Reported measurements

Experiments find that Tb3Fe27.0Cr2.0H2.8 (C2/m, powder, 4.2 K) has a saturation moment per atom of 0.65 μB.
Experiment gives SrFe12O19 (M-type hexagonal ferrite, low temperature) a saturation moment per atom of 0.63 μB.